Laboratory data

compound	formation enthalpy (measured) [kJ/mol]
B2O3 (crystalline, 298 K)	-1280
NaI (298 K)	-288
H3PO4 (298 K)	-1280
SeO3 (298 K)	-167
BaF2 (298 K)	-1220
TiCl3 (298.15 K)	-722
InAs	-54
Pr2O3 (trigonal)	-1830